Reported measurements

## FeO (rock salt)
Experimental results
magnetic order: antiferromagnetic

## SmRh2Ge2
Experimental results
magnetic order: antiferromagnetic

## PrMnO3.017 (powder, with weak ferromagnetic moment)
Experimental results
magnetic order: antiferromagnetic

## Nd2Ir2O7 (Fd-3m, pyrochlore)
Experimental results
magnetic order: antiferromagnetic

## TbAsO4
Experimental results
magnetic order: antiferromagnetic

## Ni0.8342P0.1658 (amorphous, weak homogeneous ferromagnet)
Experimental results
magnetic order: ferromagnetic

## FeCl2 (R-3m, CdCl2 type, zero field; metamagnetic)
Experimental results
magnetic order: antiferromagnetic

## Ca2CuO2Cl2
Experimental results
magnetic order: antiferromagnetic

## SmMnO3 (with weak parasitic ferromagnetism)
Experimental results
magnetic order: antiferromagnetic

## CaFeO3 (GdFeO3 type, helical spin structure)
Experimental results
magnetic order: antiferromagnetic

## Fe0.74Mn0.26 (film, body-centred tetragonal, strained 1.3 nm layers in superlattice with Ir(100), 10 K)
Experimental results
magnetic order: ferromagnetic

## Rh2NiSn
Experimental results
magnetic order: ferromagnetic

## HoMo6S8 (rhombohedral)
Experimental results
magnetic order: ferromagnetic

## Rb3Mn2Cl7 (I4/mmm, Sr3Ti2O7 type)
Experimental results
magnetic order: antiferromagnetic

## Sr2.04La0.96Mn2O7 (powder, n = 2 Ruddlesden-Popper, majority phase of biphasic sample, composition inferred from phase fractions)
Experimental results
magnetic order: antiferromagnetic

## UNiGe2 (Cmcm, CeNiGe2 type, orthorhombic)
Experimental results
magnetic order: antiferromagnetic

## Fe0.32NbS2 (stripe, k = (0.5, 0, 0))
Experimental results
magnetic order: antiferromagnetic

## BaCoFe17O27 (W-type hexaferrite)
Experimental results
magnetic order: ferrimagnetic

## Y2.6Sm0.4Ga1.2Fe3.8O12 (Ia-3d, garnet)
Experimental results
magnetic order: ferrimagnetic

## Co61.6Gd8.9Mo14.0Ar15.5 (amorphous, film)
Experimental results
magnetic order: ferrimagnetic

## Y(Mn0.7Co0.3)12 (I4/mmm, non-collinear)
Experimental results
magnetic order: antiferromagnetic

## Sr2IrO4 (I41/acd, K2NiF4-related, tetragonal, canted Ir moments, zero field)
Experimental results
magnetic order: antiferromagnetic

## Mn3O4
Experimental results
magnetic order: ferrimagnetic

## Co0.988Fe0.012 (dhcp)
Experimental results
magnetic order: ferromagnetic

## Ni45Co5Mn31Ga19 (martensite)
Experimental results
magnetic order: ferromagnetic

## La(Fe0.90Si0.10)13H1.1
Experimental results
magnetic order: ferromagnetic

## CoFeNiAl2Cr (Im-3m, polycrystal, bcc, 5 K)
Experimental results
magnetic order: ferromagnetic

## IrMn (P4/mmm, L1_0)
Experimental results
magnetic order: antiferromagnetic

## La0.67Ca0.33Mn0.65Cr0.35O3 (5 K)
Experimental results
magnetic order: ferromagnetic

## GeFe2O4 (cubic spinel)
Experimental results
magnetic order: antiferromagnetic

## MnSeO4 (Pnma, orthorhombic, collinear)
Experimental results
magnetic order: antiferromagnetic

## CrSCl0.33Br0.67
Experimental results
magnetic order: antiferromagnetic